Zn (along c, 293 K) by measurement -> resistivity 6.17 μΩ cm
Be (residual resistivity ratio 10.0, along c, 300 K) by measurement -> resistivity 5.1 μΩ cm
Pt0.68Rh0.32 (293 K) by measurement -> resistivity 20.8 μΩ cm
Ru (residual resistivity subtracted, 300 K) by measurement -> resistivity 7.43 μΩ cm
CrB2 (probably sintered sample, 298 K) by measurement -> resistivity 56 μΩ cm
W2C (hexagonal) by measurement -> resistivity 75.5 μΩ cm
Bi (trigonal, in the basal plane, 293 K) by measurement -> resistivity 109 μΩ cm
Pt0.826Rh0.174 (alloy wire, composition converted from percent taken as weight, 293 K) by measurement -> resistivity 19 μΩ cm